Reported measurements

- Tm2(SO4)3 (sample not very pure, 296 K): density (lab-measured) 3.9 g/cm³
- Pt0.8987Ir0.1013 (polycrystal, annealed): density (lab-measured) 22 g/cm³
- Cu2SiS3 (L.T.): density (lab-measured) 3.6 g/cm³
- Bi3O(OH)(PO4)2 (petitjohnite, from X-ray cell): density (lab-measured) 7 g/cm³
- Zn (initial density of shock specimen): density (lab-measured) 7.1 g/cm³
- CaB3O5(OH) (P21/c, fabianite, calculated from lattice constants): density (lab-measured) 2.8 g/cm³
- U3O8 (given as specific gravity): density (lab-measured) 8.4 g/cm³
- SnO2 (P42/mnm, cassiterite (rutile type), calculated from cell): density (lab-measured) 7 g/cm³
- SiO2 (amorphous, fused silica, approximate theoretical density): density (lab-measured) 2.2 g/cm³
- BeAl2O4 (chrysoberyl, natural gem, given as specific gravity): density (lab-measured) 3.7 g/cm³
- MgPtCl6(H2O)6 (trigonal): density (lab-measured) 2.4 g/cm³
- Ca3Fe2(SiO4)3 (Ia-3d, andradite garnet): density (lab-measured) 3.8 g/cm³
- AlF3(H2O)3 (P4/n, rosenbergite, from X-ray cell): density (lab-measured) 2.1 g/cm³
- Na2Ca(SO4)2 (C2/c, glauberite, 293 K): density (lab-measured) 2.9 g/cm³
- Pb9Sb22S42 (P63, zinkenite): density (lab-measured) 5.3 g/cm³
- NaCa4(BO3)3 (Ama2, polycrystal, X-ray density): density (lab-measured) 3.1 g/cm³
- UO2SO4(H2O)3 (Pnma, calculated from measured cell): density (lab-measured) 3.9 g/cm³
- Hg3AsSbS3 (tvalchrelidzeite, X-ray density): density (lab-measured) 7.5 g/cm³
- Ge (Fd-3m, diamond cubic, given as specific gravity): density (lab-measured) 5.3 g/cm³
- ZrC (specific gravity relative to water, 298 K): density (lab-measured) 6.8 g/cm³
- Pt0.768Rh0.205Au0.027 (293 K): density (lab-measured) 20 g/cm³
- NbB2 (P6/mmm, C32, hexagonal, calculated from lattice constants): density (lab-measured) 7 g/cm³
- SiO2 (tridymite, orthorhombic): density (lab-measured) 2.3 g/cm³
- TiO2 (Pbca, brookite, mineral specific gravity): density (lab-measured) 4.1 g/cm³
- Ti50Be40Zr10 (amorphous, melt-spun metallic glass ribbon): density (lab-measured) 4.1 g/cm³
- Mn3P2 (291 K): density (lab-measured) 5.1 g/cm³
- C (graphite, average, 293 K): density (lab-measured) 2.2 g/cm³
- SiO2 (tridymite, 296.85 K): density (lab-measured) 2.3 g/cm³
- BeF2 (amorphous, 298 K): density (lab-measured) 2 g/cm³
- Si (film, CVD polysilicon): density (lab-measured) 2.3 g/cm³
- GaAs (solid at the melting point, listed beside melt): density (lab-measured) 5.2 g/cm³
- NiBr2 (first of two forms, not specified which): density (lab-measured) 5.1 g/cm³